Fe3C (orthorhombic) | lab-measured | Vickers hardness 1240 kgf/mm²
USnNi4 (F-43m, MgCu4Sn type, microhardness) | lab-measured | Vickers hardness 697 kgf/mm²
MnO (cubic, approximate, inclusion in steel) | lab-measured | Vickers hardness 280 kgf/mm²
FeB2 (microhardness of phase grains in Fe-B alloy) | lab-measured | Vickers hardness 2800 kgf/mm²
Ni2B (film, boride layer grown by boriding the metal) | lab-measured | Vickers hardness 1500 kgf/mm²
TaN (hexagonal, microhardness) | lab-measured | Vickers hardness 1060 kgf/mm²
Fe2O3 (R-3c, hematite, mean of a range, natural mineral) | lab-measured | Vickers hardness 948 kgf/mm²
SiO2 (amorphous, fused silica) | lab-measured | Vickers hardness 908 kgf/mm²
TiB2 (ceramic, hexagonal, 2 kgf load, hot pressed) | lab-measured | Vickers hardness 2100 kgf/mm²
Pt (polycrystal, annealed, highest-purity grade, approximate) | lab-measured | Vickers hardness 37 kgf/mm²
Cr (annealed, approximate guide value) | lab-measured | Vickers hardness 80 kgf/mm²
VC0.87 (Fm-3m, B1 (NaCl)) | lab-measured | Vickers hardness 2480 kgf/mm²
Nb (Im-3m, bcc, load 50 gf, 293 K) | lab-measured | Vickers hardness 63 kgf/mm²
ThB4 | lab-measured | Vickers hardness 2650 kgf/mm²
Fe3Mo3C (cubic M6C) | lab-measured | Vickers hardness 1500 kgf/mm²
Ir (Fm-3m, fcc, annealed, approximate, 298 K) | lab-measured | Vickers hardness 220 kgf/mm²
TaB2 (50 g load, 294 K) | lab-measured | Vickers hardness 2000 kgf/mm²
CrSi2 (hexagonal, HV 0.1) | lab-measured | Vickers hardness 1150 kgf/mm²
Pu3Ga (P4/mmm, α (low temperature), partially ordered SrPb3 type) | lab-measured | Vickers hardness 150 kgf/mm²
Cr (polycrystal, extruded, annealed at 1100 C) | lab-measured | Vickers hardness 110 kgf/mm²
Pd (99.99%, vacuum annealed 3 h at 1300 C, 293 K) | lab-measured | Vickers hardness 47 kgf/mm²
TiN (293 K) | lab-measured | Vickers hardness 1950 kgf/mm²
Pt0.949Ir0.051 (annealed) | lab-measured | Vickers hardness 100 kgf/mm²
Pt (Fm-3m, fcc, annealed) | lab-measured | Vickers hardness 42 kgf/mm²
CaCO3 (calcite) | lab-measured | Vickers hardness 125 kgf/mm²
Ti (polycrystal, commercial purity, about 99.2% Ti with Fe, O, N; annealed 5 h at 750 C, furnace cooled) | lab-measured | Vickers hardness 192 kgf/mm²
BN (ceramic, cubic, HV1) | lab-measured | Vickers hardness 4000 kgf/mm²
Al0.5CoCrCuFeNi (polycrystal, fcc, as-cast) | lab-measured | Vickers hardness 208 kgf/mm²
Cr3Si2 | lab-measured | Vickers hardness 1280 kgf/mm²
CrB2 (approximate) | lab-measured | Vickers hardness 1900 kgf/mm²
W ((111) face, 200 g load, zone melted) | lab-measured | Vickers hardness 382 kgf/mm²
Mo (after electron beam melting) | lab-measured | Vickers hardness 130 kgf/mm²